{"formula": "ZnO (interstitial (nonaligned) In, ion implanted, for In, along [10-11], 1123 to 1323 K)", "source": "measured", "activation energy of diffusion [eV]": 2.61}
{"formula": "Al (for Cu)", "source": "measured", "activation energy of diffusion [eV]": 1.42}
{"formula": "Ti (α, for H, 773 to 1097 K)", "source": "measured", "activation energy of diffusion [eV]": 0.53685}
{"formula": "Ag (Fm-3m, fcc, self-diffusion, for Ag)", "source": "measured", "activation energy of diffusion [eV]": 1.9}
{"formula": "Ni (for H)", "source": "measured", "activation energy of diffusion [eV]": 0.4107}
{"formula": "Ge (approximate, for Al, 1023 to 1123 K)", "source": "measured", "activation energy of diffusion [eV]": 3.24}
{"formula": "Fe (Fm-3m, γ, for Ni)", "source": "measured", "activation energy of diffusion [eV]": 2.9271}
{"formula": "Si (doubly negative vacancy component, for Si)", "source": "measured", "activation energy of diffusion [eV]": 5.1}
{"formula": "Ni (Fm-3m, fcc, self-diffusion, for Ni, 1143 to 1523 K)", "source": "measured", "activation energy of diffusion [eV]": 2.88}
{"formula": "Ni (above 631 K, for H)", "source": "measured", "activation energy of diffusion [eV]": 0.40732}
{"formula": "KBr (anion diffusion via vacancy pairs only, from fit to tracer diffusion data, for Br)", "source": "measured", "activation energy of diffusion [eV]": 2.6}
{"formula": "CdO (at 1 atm O2, for O, 903 to 1128 K)", "source": "measured", "activation energy of diffusion [eV]": 3.99}